Laboratory data

As measured, Pu5Si3 (tetragonal) is found to have a unit cell of a = 11.4 Å, c = 5.45 Å.

TiRh (monoclinic, unique angle is gamma, 298 K) was studied experimentally, and its unit cell equals a = 4.18 Å, b = 4.18 Å, c = 3.37 Å.

As measured, CdI2 (α (C6)) is found to have a unit cell of a = 4.24 Å, c = 6.83 Å.

As measured, Na2CeO3 (Fm-3m, disordered NaCl type) is found to have a unit cell of a = 4.82 Å.